Reported measurements

- Si ((111) face, n-type, type A interface, with NiSi2): Schottky barrier for electrons (lab-measured) 0.65 eV
- Si (n-type, highest reported value, with TiSi2): Schottky barrier for electrons (lab-measured) 0.6 eV
- Si (n-type, highest reported value, with RhSi): Schottky barrier for electrons (lab-measured) 0.74 eV
- GaAs ((110) face, n-type, UHV-cleaved, after annealing at 405 C in N2, with Ag): Schottky barrier for electrons (lab-measured) 0.91 eV
- SiC (F-43m, 3C, contact annealed 20 min at 800 C, mixed PtSix and PtC at interface, with Pt): Schottky barrier for electrons (lab-measured) 1.4 eV
- GaN (n-type, ion sputtered and annealed, with Al): Schottky barrier for electrons (lab-measured) 0.9 eV
- ZnO ((0001) face, hydrogen peroxide treated, air-exposed, ideality factor 1.15, with Pt): Schottky barrier for electrons (lab-measured) 0.89 eV
- GaP (with Cu): Schottky barrier for electrons (lab-measured) 1.3 eV
- Si (n-type Si, with OsSi1.8): Schottky barrier for electrons (lab-measured) 0.85 eV
- GaAs (film, 1e+16 carriers per cm³, MOCVD-grown GaAs, metal deposited in UHV, with Ag): Schottky barrier for electrons (lab-measured) 0.99 eV
- Si ((111) face, clean cleaved surface, with Fe): Schottky barrier for electrons (lab-measured) 0.7 eV
- ZnO (vacuum cleaved, with Pt, 300 K): Schottky barrier for electrons (lab-measured) 0.75 eV
- HfO2 (film, with Au): Schottky barrier for electrons (lab-measured) 3.7 eV
- Hg0.3Cd0.7Te ((111) face, I:KI:HBr etched surface, with Sb, 293 K): Schottky barrier for electrons (lab-measured) 0.74 eV
- Si ((100) face, n-type, with Au): Schottky barrier for electrons (lab-measured) 0.8 eV
- GaN (α, n-type, with Au): Schottky barrier for electrons (lab-measured) 1 eV